Values from experiment

Experiments find that W (298 K) has a Young's modulus of 402 GPa.
Experiment gives SiC (ceramic, hot-pressed with 1 vol% Y2O3, about 96% dense) a Young's modulus of 492 GPa.